Laboratory data

- BaTiO3 (along c): static permittivity (experimental) 100